Values from experiment

SiC (ceramic, 1.5-2.5% porosity, mixed alpha and beta, up to 5% free silicon, 1273 K) by measurement -> thermal conductivity 41.1 W/(m K)
Al (commercial purity, 99%+, 373 K) by measurement -> thermal conductivity 183 W/(m K)
I2 (orthorhombic, 297.6 K) by measurement -> thermal conductivity 0.4581 W/(m K)
SrHfO3 (polycrystal, perovskite, corrected to 100% theoretical density, 298 K) by measurement -> thermal conductivity 5.2 W/(m K)
C (Fd-3m, diamond, type I, 0.1-0.2% N) by measurement -> thermal conductivity 900 W/(m K)
Y3Al5O12 (Ia-3d, garnet Ia3d, undoped, 303 K) by measurement -> thermal conductivity 10.7 W/(m K)
C (diamond, approximate value, 298 K) by measurement -> thermal conductivity 1990 W/(m K)
Ti3SiC2 (298 K) by measurement -> thermal conductivity 34 W/(m K)
Cu (polycrystal, commercial purity (ETP copper), 298 K) by measurement -> thermal conductivity 391 W/(m K)
Au (298 K) by measurement -> thermal conductivity 298 W/(m K)
MoSi2 (293 K) by measurement -> thermal conductivity 48.7 W/(m K)
MgO (ceramic, 373 K) by measurement -> thermal conductivity 36.2 W/(m K)
MgAl2O4 (Fd-3m, ceramic, spinel, 7.7% porosity, 800 K) by measurement -> thermal conductivity 8.1 W/(m K)
C (P63/mmc, graphite, along c, 298 K) by measurement -> thermal conductivity 10 W/(m K)
P (cubic P4, 298 K) by measurement -> thermal conductivity 0.235 W/(m K)
Bi4Ge3O12 (I-43d, eulytine, 300 K) by measurement -> thermal conductivity 2.59 W/(m K)